Values from experiment

Experiments find that La2Se3 (298 K) has a formation enthalpy of -223 kcal/mol. Experiment gives AgF a formation enthalpy of -47 kcal/mol. Experiment gives Mn2.5N (ζ) a formation enthalpy of -24 kcal/mol. Experiment gives ReSi2 (298 K) a formation enthalpy of -17 kcal/mol. Experiment gives TiSi (orthorhombic) a formation enthalpy of -39 kcal/mol. Experiments find that Mg3Si4O10(OH)2 (talc, 298 K) has a formation enthalpy of -1360 kcal/mol. Experiment gives Cu(NO3)2 (298 K) a formation enthalpy of -73 kcal/mol. Experiments find that ZrO2 (298 K) has a formation enthalpy of -259 kcal/mol. Experiment gives Pd(OH)2 (precipitated, 298 K) a formation enthalpy of -94 kcal/mol. Experiment gives Ti5Si3 (298 K) a formation enthalpy of -138 kcal/mol. Experiments find that RbCl (298 K) has a formation enthalpy of -104 kcal/mol. Experiments find that GeO2 (amorphous, glass, 298 K) has a formation enthalpy of -128 kcal/mol. Experiment gives Li2Te (298 K) a formation enthalpy of -85 kcal/mol. Experiments find that Ba(ClO4)2 (298 K) has a formation enthalpy of -194 kcal/mol. Experiment gives PtI4 (298 K) a formation enthalpy of -18 kcal/mol. Experiments find that K2O has a formation enthalpy of -85 kcal/mol. Experiment gives SrI2(H2O)1 (298 K) a formation enthalpy of -212 kcal/mol. Experiment gives CaSO4(H2O)2 (298 K) a formation enthalpy of -483 kcal/mol. Experiment gives Mn2O3 a formation enthalpy of -233 kcal/mol. Experiments find that GaAs (298 K) has a formation enthalpy of -22 kcal/mol. Experiment gives CaMg(CO3)2 (298 K) a formation enthalpy of -557 kcal/mol. Experiments find that Ti2O3 (298 K) has a formation enthalpy of -367 kcal/mol. Experiment gives Mn(OH)3 (precipitated, 298 K) a formation enthalpy of -212 kcal/mol. Experiments find that Na2CO3 (298 K) has a formation enthalpy of -271 kcal/mol. Experiment gives Pb4SiO6 (298 K) a formation enthalpy of -418 kcal/mol. Experiments find that CoP3 (298 K) has a formation enthalpy of -49 kcal/mol. Experiment gives (NH4)2S2O8 a formation enthalpy of -393 kcal/mol. Experiment gives NbBr5 a formation enthalpy of -135 kcal/mol. Experiments find that MnAl3 (298 K) has a formation enthalpy of -15 kcal/mol. Experiments find that BP (crystalline, 298 K) has a formation enthalpy of -28 kcal/mol. Experiments find that MoO3 (298 K) has a formation enthalpy of -180 kcal/mol. Experiment gives MnSiO3 (amorphous, glass, 298 K) a formation enthalpy of -294 kcal/mol.